Reported measurements

compound & method & refractive index \\
\hline
NaCl (at 750 nm) & experiment & 1.5369 \\